Reported measurements

Experiments find that Fe2(MoO4)3 has a melting point of 940 °C.

Experiment gives BiAlCl6 (congruent) a melting point of 184 °C.

Experiment gives Ca2P2O7 a melting point of 1360 °C.

Experiments find that Pd5P2 (incongruent) has a melting point of 860 °C.

Experiment gives TaRh3 (congruent) a melting point of 2120 °C.

Experiment gives CsB5O8 (α, congruent) a melting point of 669 °C.

Experiment gives NaSn a melting point of 576 °C.

Experiment gives InSb (F-43m, zincblende) a melting point of 533 °C.

Experiments find that Ca2B2O5 (P21/c) has a melting point of 1310 °C.

Experiments find that Fe2Al5 (congruent, stoichiometric composition) has a melting point of 1170 °C.

Experiment gives BaFe2O4 a melting point of 1420 °C.

Experiments find that Ca3Al2O6 (incongruent) has a melting point of 1540 °C.